Table 9. Band gap of some solids
Material	$E_g$ (eV)
La3Ru8B6	0
LaPtBN	0